Reported measurements

Nb2C (hexagonal) | experimental | unit cell a = 3.106 Å, c = 4.946 Å
Ti0.74Ir0.26 (Pm-3n, A15) | experimental | unit cell a = 5.008 Å
MnTe (hexagonal) | experimental | unit cell a = 4.15 Å, c = 6.71 Å
InSb (polycrystal, β-Sn, metastable high-pressure phase quenched to 1 atm, temperature approximate, 77 K) | experimental | unit cell a = 5.86 Å, c = 3.2 Å
CaNH (rocksalt-based) | experimental | unit cell a = 5.16 Å
Li2.75Tl3.25(H2O)2Al6Si6O24 (P63, cancrinite type) | experimental | unit cell a = 12.442 Å, c = 4.988 Å
Hg0.8Pb0.2Ba2Ca2Cu3O8 (P4/mmm, tetragonal) | experimental | unit cell a = 3.848 Å, c = 15.831 Å
RhSb2 (CoSb2 type) | experimental | unit cell a = 6.616 Å, b = 6.56 Å, c = 6.686 Å
Nb2O5 (T, orthorhombic) | experimental | unit cell b = 3.65 Å
Fe7S8 (monoclinic pyrrhotite) | experimental | unit cell a = 11.9 Å, b = 6.87 Å, c = 22.81 Å
Pr (Im-3m, β (bcc), high-temperature phase, above 795 C) | experimental | unit cell a = 4.13 Å
FeSe2 (marcasite type) | experimental | unit cell a = 5.778 Å, b = 4.799 Å, c = 3.583 Å
FeS2 (powder, cubic, 301 K) | experimental | unit cell a = 5.417 Å
NaBSi2O5(OH)2 (searlesite) | experimental | unit cell c = 4.895 Å
Ni3Mo (D0a) | experimental | unit cell c = 4.448 Å
BSr2Ca3Cu4O11 (P4/mmm) | experimental | unit cell a = 3.836 Å, c = 17.082 Å
Nb4.92Ta6.08S4 | experimental | unit cell a = 31.21 Å, b = 3.351 Å, c = 9.592 Å
CeFeO3 (perovskite type, pseudocubic cell) | experimental | unit cell a = 3.9 Å
CuAl2O4 (Fd-3m, spinel) | experimental | unit cell a = 8.074 Å
CdCe6Si2S14 (hexagonal) | experimental | unit cell c = 5.705 Å
CuFe2S3 (cubanite) | experimental | unit cell a = 6.45 Å, b = 11.04 Å, c = 6.22 Å
NH4Cl (CsCl type) | experimental | unit cell a = 3.86 Å
NbCl5 (monoclinic) | experimental | unit cell a = 18.3 Å, b = 17.98 Å, c = 5.888 Å
CaAl3(PO4)(PO3OH)(OH)6 (crandallite, hexagonal axes) | experimental | unit cell a = 7.013 Å